When Ti0.492Ta0.508 (polycrystal, β, homogenized and cold-worked) is measured, the superconducting temperature is 8.81 K.
When Al3Os is measured, the superconducting temperature is 5.9 K.
Researchers measured K3C60 (film, K-doped C60 film) and found that its superconducting temperature is 19.2 K.
When PdH0.837 (polycrystal, disordered state, slight double transition) is measured, the superconducting temperature is 1.436 K.
When Ti (zero field) is measured, the superconducting temperature is 0.4 K.
When V3Pt (Pm-3n, A15) is measured, the superconducting temperature is 3.7 K.
When B2Ca0.67Pt3 (hP12 (B2BaPt3 type)) is measured, the superconducting temperature is 1.57 K.
Researchers measured La1.88Sr0.12CuO4 (approximate, weak-field limit (0.4 mT)) and found that its superconducting temperature is 34 K.
When Ti0.42V0.58 is measured, the superconducting temperature is 7.52 K.
Researchers measured Nb3Au0.7Pt0.3 (Pm-3n, A15) and found that its superconducting temperature is 13 K.
Researchers measured YBa2Cu3O6.65 (powder, approximate, 17O-substituted) and found that its superconducting temperature is 60 K.
Researchers measured HgBa2Ca2Cu3O8 (maximum value) and found that its superconducting temperature is 133 K.
Researchers measured LiFeAs (approximate, undoped) and found that its superconducting temperature is 18 K.
When La80Au20 (amorphous, liquid-quenched) is measured, the superconducting temperature is 3.5 K.
When YBa2Cu3O6.88 (polycrystal, zero resistance; c-axis oriented grains, minor Y2BaCuO5; oxygen content estimated from thermopower) is measured, the superconducting temperature is 92.5 K.
When YBa2Cu3O7 (film, epitaxial on LaAlO3) is measured, the superconducting temperature is 90.25 K.
When C3K (metastable phase from high-pressure synthesis) is measured, the superconducting temperature is 3 K.
Researchers measured Y0.8Ca0.2Ba2Cu2.8Co0.2O7 (polycrystal, onset; oxygen content not determined, nominal O7-d, annealed in O2) and found that its superconducting temperature is 88.6 K.
When Hg0.8Tl0.2Ba2Ca2Cu3O8.33 (nominal composition) is measured, the superconducting temperature is 138 K.
When MgB2 (film, on r-plane sapphire) is measured, the superconducting temperature is 39 K.
When YNi2B2C is measured, the superconducting temperature is 14.5 K.
Researchers measured Tl0.5Pb0.5Sr2Ca2Cu3O9 and found that its superconducting temperature is 124 K.
Researchers measured HgBa2Ca2Cu3O8 (powder, Hg-1223, onset, as sintered, before oxygen anneal) and found that its superconducting temperature is 117 K.
When LiFeAs (in 7 T field parallel to ab, not zero-field) is measured, the superconducting temperature is 14.6 K.